Measured properties

O (α-O, low-temperature phase, stable below 23 K) | measured | unit cell a = 5.4 Å, b = 3.43 Å, c = 5.09 Å
K2PdCl4 (H1_5 type) | measured | unit cell a = 7.05 Å, c = 4.11 Å
BeAl2O4 (alexandrite, Cr3+-doped laser crystal) | measured | unit cell a = 9.4 Å, b = 5.48 Å, c = 4.42 Å
BaCu3(VO4)2(OH)2 (vesignieite, monoclinic cell) | measured | unit cell a = 7.13 Å, b = 5.91 Å, c = 5.12 Å
CdGeP2 (I-42d, chalcopyrite, 298 K) | measured | unit cell a = 5.77 Å
Ni5.45GeTe2 (tetragonal) | measured | unit cell a = 3.69 Å
EuNa3(P3O9)2(H2O)9 (R-3c) | measured | unit cell a = 31.05 Å, c = 13.07 Å
Yb6Cu8Ge8 (Gd6Cu8Ge8 type) | measured | unit cell a = 13.71 Å, b = 6.59 Å, c = 4.13 Å
RbSeH (Fm-3m, beta (NaCl type), high-temperature phase) | measured | unit cell a = 7.16 Å
Rb3ThF7 (cubic) | measured | unit cell a = 9.62 Å
Na1.75FePO4F (orthorhombic) | measured | unit cell a = 5.22 Å, b = 13.89 Å, c = 11.6 Å
YFeO3 (orthorhombic perovskite) | measured | unit cell a = 5.28 Å, b = 5.59 Å, c = 7.6 Å